Reported measurements

| compound | electron mobility [cm²/(V s)], measured |
|---|---|
| InGaZnO4 (amorphous, film, high-quality film, annealed at 400 C, Hall) | 19 |
| ZnO (P63mc, wurtzite, along c) | 250 |
| Bi2Te3 (300 K) | 1800 |
| GaP (F-43m, zincblende, donor density about 1e15 cm-3, 300 K) | 200 |
| CdS (highest reported value, Hall, 300 K) | 200 |
| PbTe (film, n-type epitaxial film, 1.8 um thick, 1e17-1e18 carriers per cm3, 298 K) | 2000 |
| GaAs (purest material available, drift, 300 K) | 8500 |
| InN (P63mc, film, 1.2e+18 carriers per cm³, wurtzite, optical mobility from plasma broadening, using calculated effective mass) | 950 |
| C (monolayer, graphene, highest reported value, 298 K) | 250000 |
| InP (5.7e+08 carriers per cm³, Fe-doped semi-insulating, as-grown, compensated, Hall, 298 K) | 1500 |
| AlAs (F-43m, zincblende, low doping, about 1e15 cm-3, 298 K) | 200 |
| Ga2O3 (C2/m, film, β, polycrystalline, Sn-doped, Hall, 298 K) | 0.44 |
| Bi2Se3 (R-3m, tetradymite, 298 K) | 600 |
| C (Fd-3m, diamond, ultrapure, from scattering time and mass, drift, 10 K) | 1520000 |
| Al2O3 (R-3c, trigonal) | 3 |
| GaN (film, 3e+18 carriers per cm³, unintentionally doped n-type, ECR-MBE film on R-plane sapphire, approximate value) | 20 |